Values from experiment

## Mn0.7Ge0.3Te (Fm-3m, NaCl type)
Lab-measured results
unit cell: a = 5.88 Å

## Hg4In2Te3Cl8 (orthorhombic)
Lab-measured results
unit cell: a = 15.06 Å, b = 7.67 Å, c = 18.88 Å